compound & method & linear thermal expansion coefficient [10⁻⁶/K] \\
\hline
GeO2 (amorphous, 298 K) & experiment & 6.9 \\
Y3Al5O12 (Nd-doped, 1.1%) & experiment & 7 \\
FeF2 (P42/mnm, rutile, along c, 298 K) & experiment & -0.1 \\
Cr0.88Mo0.12 (well-annealed alloy, provisional values, 500 K) & experiment & 8.7 \\